compound & method & work function [eV] \\
\hline
Ca (Fm-3m, α, fcc) & experiment & 2.75 \\
Mo (polycrystal, 2000 K) & experiment & 4.03 \\
Ge (clean surface, nearly intrinsic) & experiment & 4.77 \\
Pt (Fm-3m, fcc (A1)) & experiment & 5.32 \\